| compound | Curie temperature [K], lab-measured |
|---|---|
| DyAl2 (Fd-3m, MgCu2 type) | 64 |
| GdFe3 (crystalline compound) | 728 |
| CoFe2O4 (Fd-3m, spinel) | 788 |
| La0.67Pb0.33MnO3 | 358 |